Laboratory data

Al2O3 (ceramic, KER 710 technical ceramic, density 3.8 g/cm3) by measurement -> linear thermal expansion coefficient 6 10⁻⁶/K
PbSe (200 K) by measurement -> linear thermal expansion coefficient 18.9 10⁻⁶/K
Ni (moderate temperatures, up to 400 F) by measurement -> linear thermal expansion coefficient 13 10⁻⁶/K
KCl (Fm-3m, rock-salt, 12 K) by measurement -> linear thermal expansion coefficient 0.1 10⁻⁶/K
BaPrCo2O6 (double perovskite, oxygen-deficient (O6-delta), wide-range average, may include chemical expansion, 293 to 1073 K) by measurement -> linear thermal expansion coefficient 24.6 10⁻⁶/K
Be (polycrystal, extruded and annealed, parallel to extrusion axis, approximate) by measurement -> linear thermal expansion coefficient 10.1 10⁻⁶/K
Fe3Se4 (100 K) by measurement -> linear thermal expansion coefficient -3.8 10⁻⁶/K
SiC (hexagonal, along a, 300 to 350 K) by measurement -> linear thermal expansion coefficient 3.2 10⁻⁶/K
CoO (273 to 673 K) by measurement -> linear thermal expansion coefficient 14 10⁻⁶/K
Si3N4 (amorphous, film) by measurement -> linear thermal expansion coefficient 1.1 10⁻⁶/K
Au (273 to 773 K) by measurement -> linear thermal expansion coefficient 15.24 10⁻⁶/K
Na (273 to 323 K) by measurement -> linear thermal expansion coefficient 72 10⁻⁶/K
Al2O3 (ceramic, 99.5% alumina, 3.89 g/cm3) by measurement -> linear thermal expansion coefficient 8 10⁻⁶/K
Al2O3 (ceramic) by measurement -> linear thermal expansion coefficient 9.2 10⁻⁶/K
Fe0.879Si0.121 (polycrystal, rapidly quenched, Fe-6.5 wt% Si, 423 K) by measurement -> linear thermal expansion coefficient 11.6 10⁻⁶/K
U (α, orthorhombic, along c, 298 to 898 K) by measurement -> linear thermal expansion coefficient 33.2 10⁻⁶/K
Pd (fcc, 293 K) by measurement -> linear thermal expansion coefficient 11.76 10⁻⁶/K
TiB2 (293 K) by measurement -> linear thermal expansion coefficient 5.6 10⁻⁶/K
(Mo0.52Nb0.48)5Si3 (I4/mcm, powder, W5Si3 type, along c, 293 to 773 K) by measurement -> linear thermal expansion coefficient 8.7 10⁻⁶/K
C (powder, graphite, natural graphite, along a, 873 to 1073 K) by measurement -> linear thermal expansion coefficient 0.9 10⁻⁶/K
Si (700 K) by measurement -> linear thermal expansion coefficient 4.1 10⁻⁶/K
MnCr2O4 (spinel, listed for 800 °C) by measurement -> linear thermal expansion coefficient 6.8 10⁻⁶/K
Al2O3 (ceramic, cutting-tool ceramic grade) by measurement -> linear thermal expansion coefficient 7 10⁻⁶/K
GaSb (300 K) by measurement -> linear thermal expansion coefficient 6.36 10⁻⁶/K
AlSb (298 K) by measurement -> linear thermal expansion coefficient 4.7 10⁻⁶/K
U (β, in the basal plane, 935 to 1045 K) by measurement -> linear thermal expansion coefficient 23.7 10⁻⁶/K
MgAl2O4 (Fd-3m, spinel, 298 to 1073 K) by measurement -> linear thermal expansion coefficient 8.5 10⁻⁶/K
Al2O3 (α, in the basal plane, 293 K) by measurement -> linear thermal expansion coefficient 5.06 10⁻⁶/K
Ni (fcc, 273 to 373 K) by measurement -> linear thermal expansion coefficient 13 10⁻⁶/K
KF by measurement -> linear thermal expansion coefficient 31.4 10⁻⁶/K
SiO2 (amorphous, 273 to 833 K) by measurement -> linear thermal expansion coefficient 0.53 10⁻⁶/K
Ag (heavily rounded value) by measurement -> linear thermal expansion coefficient 20 10⁻⁶/K